compound	transition pressure (measured) [kbar]
ZnS (increasing pressure)	150
RbCl (Fm-3m, NaCl structure, to CsCl structure, approximate, 298 K)	5.5
KBr	17
Mg2SiO4 (Pnma, olivine, to modified spinel, 1273 K)	120
KCl (Fm-3m, B1 (NaCl type), to B2 (CsCl type), 296 K)	19.7
Bi (shock-induced, T is initial temperature, 292 K)	27.2
KC8 (stage 3/2, approximate; to stage 2, coexisting with stage 1, 298 K)	19
H2O (ice VI, to ice VII)	22.3
ZnSe (to metallic phase, increasing pressure)	137
EuO (to CsCl structure)	400
Se (trigonal, to metallic phase, approximate, earlier measurements)	130
SmS (black (semiconducting), to golden metallic phase, increasing pressure)	6.5